composition, source, unit cell
NbO, experimental, a = 4.2 Å
Mn3O4 (tetragonal spinel), experimental, a = 8.16 Å
"Cs2MnF4 (I4/mmm, K2NiF4 type)", experimental, "a = 4.31 Å, c = 14.63 Å"
Zr2Al3 (orthorhombic), experimental, "a = 9.62 Å, b = 13.93 Å, c = 5.58 Å"